What is the band gap of Li2In2GeSe6? It is 2.3 eV. With a band gap of 0.4 eV, Ga0.6In0.4Sb is a narrow-gap material.